Values from experiment

When Ba8Cu5Si41 (clathrate type-I, diffraction) is measured, the Debye temperature is 420 K.

When Ge (cubic, measured at about half the Debye temperature) is measured, the Debye temperature is 360 K.